Values from experiment

| compound | density [g/cm³], measured |
|---|---|
| Ge3SnSb2Te7 (cubic, quenched metastable high-temperature phase) | 6.3 |
| Ca3Ge(OH)6(SO4)2(H2O)3 (schaurteite) | 2.6 |
| K4MnCl6 (chlormanganokalite) | 2.3 |
| Na2Ca3(SO4)2(B5O8(OH)2)Cl (C2/c, heidornite, calculated from X-ray cell) | 2.7 |
| Zr2InC (P63/mmc, theoretical density from lattice parameters) | 7.1 |
| Cr3Si | 6.5 |
| Ca(UO2)6O4(OH)6(H2O)8 (becquerelite) | 5.3 |
| Nb (near STP) | 8.6 |
| Pu (293 K) | 20 |
| PbTe (Fm-3m, altaite, measured, natural mineral) | 8.2 |
| RbAlSiO4 (Pna21) | 3.1 |
| ZnGeAs2 (I-42d, chalcopyrite) | 5.3 |